Laboratory data

| formula | work of adhesion [J/m²], experimental |
|---|---|
| SiO2 (liquid metal, no Ti added, with Cu, 1423 K) | 0.474 |
| TiO0.86 (liquid metal, with Cu, 1423 K) | 1.65 |